Measured properties

formula	unit cell (experimental)
Th (Fm-3m, fcc)	a = 5.05 Å
PbMoO4 (I41/a, scheelite type)	a = 5.431 Å, c = 12.107 Å
CuB(OH)4Cl (P4/n, bandylite)	a = 6.14 Å, c = 5.55 Å
Cs2CuF6 (non-cubic cell, first preparation)	a = 8.871 Å, b = 6.272 Å, c = 6.31 Å
SrCoO3 (P63/mmc, 2H-BaNiO3 type, high-temperature phase)	a = 5.486 Å, c = 4.2 Å
La0.8Rh4P12 (Im-3, filled skutterudite)	a = 8.079 Å
NiGe (orthorhombic)	a = 5.381 Å, b = 3.428 Å, c = 5.811 Å
Ni2FeO2(BO3) (bonaccordite)	a = 9.213 Å, b = 12.229 Å, c = 3.001 Å
Ti2AlNb (O, orthorhombic, approximate stoichiometry)	b = 9.57 Å
CeO2 (face-centred cubic)	a = 5.41 Å
PuFe2 (Fd-3m, MgCu2 type)	a = 7.179 Å
BaFe8Al4O19 (powder, M-type hexaferrite)	a = 5.812 Å, c = 22.87 Å